Experimental results

compound, source, heat capacity [J/(mol K)]
Li (273 to 292 K), experimental, 24.3
"K2PtCl6 (Fm-3m, 298.15 K)", experimental, 205.4
NaIO3 (298 K), experimental, 92.1
NaF (298.15 K), experimental, 46.82
"Ir (mean over 0-100 C, 273 to 373 K)", experimental, 25.2
Mn, experimental, 25.7
W (300 K), experimental, 24.29
"KF (fcc, 298 K)", experimental, 49
B (298 K), experimental, 11.07
As2Se3 (amorphous), experimental, 140
KOH (298 K), experimental, 64.9
"Pd (Fm-3m, fcc)", experimental, 25.5
"Y2.7Yb0.3Ga5O12 (Ia-3d, garnet, 10 at% Yb)", experimental, 358
"Be(OH)2 (β, 298 K)", experimental, 62.1
"Lu (mean over 0-100 C, 273 to 373 K)", experimental, 26.9
Ga (293 K), experimental, 25.9